Laboratory data

By experiment, one obtains for Sm (4d5/2, for Sm) a core-level binding energy of 132 eV. Measurements on Mo0.8Re0.2S2 (3d5/2, Mo surrounded by 6 Mo atoms, for Mo) yield a core-level binding energy of 229.6 eV. By experiment, one obtains for La0.5Ca0.5MnO3 (2p3/2, Mn3+ component, for Mn) a core-level binding energy of 641.1 eV. By experiment, one obtains for Th (4p3/2, for Th) a core-level binding energy of 968 eV. By experiment, one obtains for Cs (3p1/2, for Cs) a core-level binding energy of 1065 eV. Measurements on Au (4f7/2, calibration reference value, for Au) yield a core-level binding energy of 83.8 eV. By experiment, one obtains for B (1s, for B) a core-level binding energy of 186.5 eV. Measurements on Na3FeF6 (P21/c, powder, cryolite type, F 1s, doped with 18% Tb, for F) yield a core-level binding energy of 684.9 eV. Measurements on Ce (O1, for Ce) yield a core-level binding energy of 38 eV. By experiment, one obtains for Ta (3p3/2, for Ta) a core-level binding energy of 2191 eV. By experiment, one obtains for Ga (3d, for Ga) a core-level binding energy of 18 eV. By experiment, one obtains for NiO (film, Ni 2p, fitted component, electroplated Ni on carbon fibre, for Ni) a core-level binding energy of 854.6 eV.